Measured properties

[lab-measured] W2C: Vickers hardness = 3000 kgf/mm²
[lab-measured] Mg2Ca (second-phase crystals in Mg alloy, 293 K): Vickers hardness = 156 kgf/mm²
[lab-measured] Al2O3 (ceramic, α, 2 kgf load, sintered, residual glass phase): Vickers hardness = 1950 kgf/mm²
[lab-measured] Rh (annealed): Vickers hardness = 100 kgf/mm²
[lab-measured] Nb0.8Ta0.2 (polycrystal, HV 10, sintered, rolled to 2.6 mm, annealed 1160 °C 30 min): Vickers hardness = 128 kgf/mm²
[lab-measured] ZrN (HV 0.05, 50 gf load): Vickers hardness = 1600 kgf/mm²
[lab-measured] ZrC (cubic): Vickers hardness = 2600 kgf/mm²
[lab-measured] Zr0.954Ti0.046O2 (film, tetragonal, 5.7% porosity, 3 wt% TiO2 doped): Vickers hardness = 1360 kgf/mm²
[lab-measured] AgPb4Sb4S10 (zoubekite, 15.2 g load, average): Vickers hardness = 166 kgf/mm²
[lab-measured] B4C (1 N load, 300 K): Vickers hardness = 3200 kgf/mm²
[lab-measured] Ag (Fm-3m, fcc, high purity, air annealed at 650 C): Vickers hardness = 27 kgf/mm²
[lab-measured] Mo (annealed, 300 K): Vickers hardness = 170 kgf/mm²
[lab-measured] Al2O3 (673 K): Vickers hardness = 1300 kgf/mm²
[lab-measured] Si3N4 (P63/m, (100) face, β, HV 0.025): Vickers hardness = 2100 kgf/mm²
[lab-measured] Pt0.798Ir0.202 (annealed, composition converted from wt%, 273.15 K): Vickers hardness = 190 kgf/mm²
[lab-measured] Zr (HV 10): Vickers hardness = 140 kgf/mm²
[lab-measured] Co (99.98% Co, zone refined, 293 K): Vickers hardness = 253 kgf/mm²
[lab-measured] HfN (microhardness): Vickers hardness = 2000 kgf/mm²
[lab-measured] Al2O3 (ceramic, 99.1-99.6% purity, density 3.90-3.95 g/cm3): Vickers hardness = 1800 kgf/mm²
[lab-measured] ZrN: Vickers hardness = 1520 kgf/mm²
[lab-measured] Si3N4 (ceramic, hot-pressed, commercial ceramic, second analysis, 298 K): Vickers hardness = 1600 kgf/mm²
[lab-measured] TiB2 (film, 8 micron coating electrodeposited from fused salt): Vickers hardness = 4060 kgf/mm²
[lab-measured] KB5O8(H2O)4 (10 g load, along c): Vickers hardness = 76 kgf/mm²
[lab-measured] Mn: Vickers hardness = 500 kgf/mm²